Experiments find that ZnSe (at 12000 nm) has a refractive index of 2.4.